Measured properties

[experimental] HgO (hexagonal, for Hg-O): bond length = 2 Å
[experimental] MgAl2O4 (Fd-3m, spinel, tetrahedral site, 7% Al on site, for Mg-O): bond length = 1.9 Å
[experimental] La2O2SO4 (C2/c, powder, monoclinic, shortest of several La-O distances, for La-O): bond length = 2.3 Å
[experimental] NaNd(PO3)4 (P21/c, monoclinic, average, 8-coordinate Nd, for Nd-O): bond length = 2.5 Å
[experimental] Se (amorphous, cast sample, for Se-Se): bond length = 2.3 Å
[experimental] YNi2Ge2 (I4/mmm, CeAl2Ga2 type, for Ni-Ge): bond length = 2.3 Å
[experimental] YbAs (Fm-3m, NaCl type (B1), for Yb-As): bond length = 2.8 Å
[experimental] SiF4 (I-43m, for Si-F): bond length = 1.5 Å
[experimental] EuS (Fm-3m, NaCl type, for Eu-S): bond length = 3 Å
[experimental] PbFCl (PbFCl type, four nearest Cl, a fifth at 3.21 A, for Pb-Cl): bond length = 3.1 Å
[experimental] FeS2 (Pa-3, pyrite, for S-S): bond length = 2.2 Å
[experimental] Li3GaN2 (antifluorite-type, for Ga-N): bond length = 1.9 Å
[experimental] Gd (Im-3m, β, bcc, high-temperature phase, stable above 1535 K, for Gd-Gd): bond length = 3.5 Å
[experimental] BaNa2 (for Ba-Na): bond length = 4.3 Å
[experimental] Se (β-monoclinic, for Se-Se): bond length = 2.3 Å
[experimental] BiOF (P4/nmm, PbFCl type, for Bi-O): bond length = 2.3 Å
[experimental] Gd3Al5O12 (garnet, octahedral Al site, for Al-O): bond length = 1.9 Å
[experimental] YBa2Cu4O8 (Cmmm, Y-124, Ba-O2 bond, two equal, for Ba-O): bond length = 3 Å
[experimental] SiO2 (tridymite, tetrahedral metal coordination, for Si-O): bond length = 1.6 Å
[experimental] Na2Fe(SO4)2(OH)(H2O)3 (sideronatrite, orthorhombic polytype, mean over FeO6 octahedron, for Fe-O): bond length = 2 Å
[experimental] Zr5Si4 (for Si-Si): bond length = 2.5 Å
[experimental] NaI (for Na-I): bond length = 3.2 Å
[experimental] CaI2 (CdX2 type (layered), for Ca-I): bond length = 3.1 Å
[experimental] MgAl3BSiO9 (Pnma, grandidierite, mean over BO3 triangle, for B-O, 873 K): bond length = 1.4 Å
[experimental] CuAgS (stromeyerite, for Ag-S): bond length = 2.4 Å
[experimental] (NH4)2Ru(NO)(OH)Cl4 (within nitrosyl ligand, for N-O): bond length = 1.1 Å
[experimental] AgI (tetrahedral structure, zinc blende or wurtzite, for Ag-I): bond length = 2.8 Å
[experimental] Na2MnCl4 (Pbam, Sr2PbO4 type, shortest of the Mn-Cl distances, for Mn-Cl): bond length = 2.5 Å
[experimental] AgO (P21/c, Ag2 (Ag2+) site, shorter pair, for Ag-O): bond length = 2 Å
[experimental] Zr (for Zr-Zr): bond length = 3.2 Å
[experimental] Ne (solid, given as atomic diameter in crystal, for Ne-Ne): bond length = 3.2 Å
[experimental] Sm (for Sm-Sm, 298 K): bond length = 3.6 Å